Measured properties

GaAs by measurement -> cohesive energy 3.25 eV per atom
HgSe (298 K) by measurement -> cohesive energy 1.82 eV per atom
B2O3 by measurement -> cohesive energy 6.467 eV per atom
GaP (F-43m, zincblende) by measurement -> cohesive energy 3.51 eV per atom
FeCl3 by measurement -> cohesive energy 3.05 eV per atom
Ge (standard sublimation enthalpy) by measurement -> cohesive energy 4.08 eV per atom
Zn (0 K) by measurement -> cohesive energy 1.35 eV per atom
I (orthorhombic, standard enthalpy of atomisation) by measurement -> cohesive energy 1.105 eV per atom
MoTe2 by measurement -> cohesive energy 4.05 eV per atom
LaMnO3 (perovskite) by measurement -> cohesive energy 6.084 eV per atom
Pd (fcc) by measurement -> cohesive energy 3.91 eV per atom
Cr (tabulated as surface binding energy, taken equal to cohesive energy) by measurement -> cohesive energy 4.1 eV per atom